Y3Al5O12 (Ia-3d, at 1000 nm, garnet, doped with 1 at% Nd) by measurement -> refractive index 1.8
SrSO4 (at 589 nm, celestite, middle principal value) by measurement -> refractive index 1.6
CaCO3 (R-3c, at 1000 nm, calcite, in the basal plane) by measurement -> refractive index 1.6
Al2O3 (film, at 633 nm) by measurement -> refractive index 1.7